| compound | refractive index, experimental |
|---|---|
| Li2SiF6(H2O)2 (at 589 nm) | 1.3 |
| CeO2 (film, at 2000 nm) | 2.2 |
| Ag2S2O6(H2O)2 (at 656 nm, orthorhombic, middle principal value) | 1.6573 |
| MgAl2O4 (Fd-3m, at 656 nm, spinel) | 1.7143 |
| Ba0.25Sr0.75Nb2O6 (P4bm, at 632.8 nm, in the basal plane) | 2.3117 |
| Al2Si2O5(OH)4 (at 589 nm, dickite, single listed index) | 1.56 |
| LiNaSO4 (trigonal 3m, along c) | 1.495 |
| SiC (F-43m, at 498 nm, 3C) | 2.6916 |
| SiO2 (film, antireflection coating material) | 1.46 |
| MgF2 (at 7500 nm, in the basal plane) | 1.29 |
| Na2Pt(CN)6 (middle principal value) | 1.568 |
| Ca3Fe2(SiO4)3 (Ia-3d, at 589 nm, andradite (demantoid)) | 1.889 |